## ZnS
Experimental results
unit cell: a = 5.41 Å

## U (α (orthorhombic))
Experimental results
unit cell: a = 2.86 Å, b = 5.88 Å, c = 4.96 Å

## Al(OH)3 (gibbsite, monoclinic)
Experimental results
unit cell: a = 8.68 Å, b = 5.07 Å, c = 9.72 Å

## Ni (film, brush-plated nickel, from (311) reflection)
Experimental results
unit cell: a = 3.52 Å

## HgTh2 (I4/mcm, CuAl2 type)
Experimental results
unit cell: a = 7.7 Å, c = 5.9 Å

## NiSeO4 (powder, NiSO4 type, 687 K)
Experimental results
unit cell: a = 5.43 Å, b = 8.12 Å, c = 6.43 Å

## Cu4SiS4 (orthorhombic)
Experimental results
unit cell: a = 12.42 Å, b = 15.21 Å, c = 13.2 Å

## Th(SO4)2(H2O)8 (monoclinic)
Experimental results
unit cell: a = 8.51 Å, b = 11.86 Å, c = 13.46 Å

## Ca0.835Mg0.67Al10.33O17 (β''-alumina)
Experimental results
unit cell: a = 5.61 Å, c = 33.27 Å

## PdCl2(SCl2)2
Experimental results
unit cell: a = 4.34 Å, b = 6.82 Å, c = 8.17 Å

## CdY4S7 (monoclinic)
Experimental results
unit cell: c = 11.47 Å

## Ni52Mn12.5Fe12.5Ga23 (Fm-3m, L2_1 Heusler, austenite, very weak gamma-phase trace, 300 K)
Experimental results
unit cell: a = 5.79 Å

## Na3LiFeSbO6
Experimental results
unit cell: a = 5.33 Å, b = 9.2 Å, c = 11.38 Å

## Cs2ReCl6 (Fm-3m, K2PtCl6 type)
Experimental results
unit cell: a = 10.26 Å

## MoC (simple hexagonal)
Experimental results
unit cell: a = 2.9 Å, c = 2.81 Å

## TiCu2 (VAu2 type)
Experimental results
unit cell: c = 4.48 Å